Laboratory data

In the laboratory, NaCl (isothermal, 450 K) shows a bulk modulus of 22 GPa.

According to lab measurements, MgTi2O5 (Cmcm, karrooite, pseudobrookite type, disordered cations, isothermal, K' fixed at 4) has a bulk modulus of 158 GPa.

According to lab measurements, Cr2O3 (R-3c, eskolaite, corundum type, pressure derivative fixed at 4, 300 K) has a bulk modulus of 238 GPa.

In the laboratory, MgSiO3 (enstatite, adiabatic, 298 K) shows a bulk modulus of 108 GPa.

According to lab measurements, SiO2 (amorphous, fused silica, 298 K) has a bulk modulus of 37 GPa.

According to lab measurements, Cr2O3 (R-3c, corundum type, Birch-Murnaghan fit, K' fixed at 4) has a bulk modulus of 238 GPa.

According to lab measurements, Al (Fm-3m, fcc, adiabatic, 293 K) has a bulk modulus of 76 GPa.

According to lab measurements, CaO (Fm-3m, rock salt, adiabatic, 298 K) has a bulk modulus of 117 GPa.